- ZrB2 (P6/mmm, C32, hexagonal, 50 g load): microindentation hardness (measured) 2200 kgf/mm²
- TaC0.60 (γ): microindentation hardness (measured) 1110 kgf/mm²
- GaSb (zinc blende, 20 g load): microindentation hardness (measured) 469 kgf/mm²
- TiC: microindentation hardness (measured) 2400 kgf/mm²
- ScB2 (P6/mmm, ceramic, AlB2 type, sintered, 50 g load): microindentation hardness (measured) 1740 kgf/mm²
- V (polycrystal, iodide-refined, electron-beam remelted): microindentation hardness (measured) 70 kgf/mm²
- GeSe3 (amorphous): microindentation hardness (measured) 175 kgf/mm²
- HfBe2 (P6/mmm, AlB2 type): microindentation hardness (measured) 980 kgf/mm²